compound & method & superconducting temperature [K] \\
\hline
Bi2Sr2Cu2O7 (nominal composition) & experiment & 22 \\
Ba2Eu0.9Pr0.1Cu3O7 (orthorhombic 1-2-3 perovskite, transition midpoint; oxygen content printed as 6+x, O7 nominal) & experiment & 82 \\
Bi2Sr1.5Ca1.5Cu2O8 (sample-dependent) & experiment & 70 \\
Sc0.2Zr0.2Nb0.2Rh0.2Pd0.2 (Pm-3m, CsCl-type) & experiment & 4.2 \\